Eg(RbCuTeS3) = 1.95 eV. With a forbidden gap of around 1.47 eV, Cu2ZnSiTe4 is a semiconductor.